Experimental results

UBi2 (P4/nmm, for U, 80 K) by measurement -> ordered moment 2.1 μB
CeB6 (phase III, double-k commensurate structure, for Ce) by measurement -> ordered moment 0.28 μB